Experimental results

In the laboratory, Fe(OH)CrO4 shows a Néel temperature of 104 K.